For Li₂CuMo₂O₈, the bandgap is 1.54 eV. Lithium bismuthate is a semiconductor. Its bandgap is around 1.63 eV. The bandgap of Hg₃Li is 0 eV, as it is metallic. For lithium calcium hexafluoroaluminate (LiCaAlF₆), E_g = 12.65 eV.